Experimental results

- TaB2 (298 K): formation enthalpy (lab-measured) -160 kJ/mol
- UBr2Cl2 (298.15 K): formation enthalpy (lab-measured) -907.9 kJ/mol
- Al2SiO5 (P-1, kyanite, adjusted within uncertainties for consistency among polymorphs, 298 K): formation enthalpy (lab-measured) -2596 kJ/mol
- MgCl2(H2O)4: formation enthalpy (lab-measured) -1893 kJ/mol
- CdS (P63mc, wurtzite, 298 K): formation enthalpy (lab-measured) -149.4 kJ/mol
- SnS2 (hexagonal, 298 K): formation enthalpy (lab-measured) -153.6 kJ/mol
- PtI2 (298.15 K): formation enthalpy (lab-measured) -17 kJ/mol
- MoO3 (molybdite, 298 K): formation enthalpy (lab-measured) -745.2 kJ/mol
- CuBr (cubic): formation enthalpy (lab-measured) -105 kJ/mol
- BaSO4 (precipitated, 298.15 K): formation enthalpy (lab-measured) -1466.5 kJ/mol
- Ni2O3: formation enthalpy (lab-measured) -489.5 kJ/mol
- P4S7 (P21/c, 298 K): formation enthalpy (lab-measured) -323.3 kJ/mol
- SiC (alpha, 298 K): formation enthalpy (lab-measured) -71.5 kJ/mol
- NdS (298 K): formation enthalpy (lab-measured) -464.84 kJ/mol
- AgNO3: formation enthalpy (lab-measured) -129 kJ/mol
- FeS (298 K): formation enthalpy (lab-measured) -101.67 kJ/mol